Reported measurements

Measurements on Sb2S3 (approximate, crystalline, solid-state synthesis) yield a band gap of 1.6 eV. By experiment, one obtains for Cu2MgSiS4 (orthorhombic) a band gap of 3.2 eV. By experiment, one obtains for GaP (300 K) a band gap of 2.3 eV. By experiment, one obtains for Se (direct, 300 K) a band gap of 1.7 eV. By experiment, one obtains for Fe2SiS4 (direct) a band gap of 1.5 eV. Measurements on GaP (zincblende, indirect, 300 K) yield a band gap of 2.3 eV. Measurements on KTaO3 (Pm-3m, cubic perovskite, second of two analyses of same data, Faraday effect, 286 K) yield a band gap of 3.6 eV. Measurements on TlInSe2 yield a band gap of 1.1 eV. Measurements on KTaO3 (n-type) yield a band gap of 3.6 eV. Measurements on AlN (300 K) yield a band gap of 6.0 eV. Measurements on Ca2SnS4 (orthorhombic) yield a band gap of 2.3 eV. By experiment, one obtains for CuBr (F-43m, zincblende, direct, approximate) a band gap of 3.0 eV. Measurements on GaAs (300 K) yield a band gap of 1.4 eV. By experiment, one obtains for AgInS2 (film) a band gap of 1.8 eV. Measurements on LiInS2 (Pna21, orthorhombic, direct) yield a band gap of 3.6 eV. By experiment, one obtains for CdSiAs2 (direct, photoluminescence, 1.7 K) a band gap of 1.6 eV. Measurements on NbS2Cl2 (indirect, optical absorption, 298 K) yield a band gap of 1.9 eV. By experiment, one obtains for ZnGa2Te4 (defect chalcopyrite, structure assignment uncertain, 298 K) a band gap of 1.4 eV. Measurements on SiC (6H, indirect) yield a band gap of 2.9 eV. By experiment, one obtains for Pb0.99Mn0.01Te (interband magneto-optics, 1.8 K) a band gap of 0.2 eV. Measurements on Cu3AsS3 yield a band gap of 1.0 eV. Measurements on BaTaO2N (perovskite) yield a band gap of 1.9 eV. By experiment, one obtains for InP (direct) a band gap of 1.4 eV. Measurements on CuInSe2 (luminescence, 77 K) yield a band gap of 1.1 eV. Measurements on SnIn4S8 (approximate) yield a band gap of 2.0 eV. Measurements on CsBa2GeS4Cl (monoclinic) yield a band gap of 3.3 eV. By experiment, one obtains for SiC (P63mc, 6H, indirect, exciton band gap (exciton binding energy not added), optical absorption, 4.2 K) a band gap of 3.0 eV. Measurements on CdS (macroscopic crystal) yield a band gap of 2.5 eV. Measurements on PbSe (Fm-3m, rocksalt, direct) yield a band gap of 0.3 eV. By experiment, one obtains for CdS (P63mc, wurtzite, direct, 300 K) a band gap of 2.4 eV. By experiment, one obtains for WS2 (tungstenite) a band gap of 1.4 eV. Measurements on CsInSnSe4 (cubic) yield a band gap of 2.0 eV.